Values from experiment

C (amorphous, 100 K) by measurement -> thermal conductivity 0.658 W/(m K)
SiO2 (amorphous, film, 293 K) by measurement -> thermal conductivity 1.1 W/(m K)